- Tm: melting point (measured) 1547 °C
- Ta (bcc): melting point (measured) 2950 °C
- Mg24Tm5: melting point (measured) 645 °C
- Mg2Sn: melting point (measured) 795 °C
- CoF2 (approximate): melting point (measured) 1200 °C
- Ta2O5 (orthorhombic): melting point (measured) 1872 °C
- CeN (Fm-3m, NaCl type): melting point (measured) 2560 °C
- I2Ta2F11: melting point (measured) 120 °C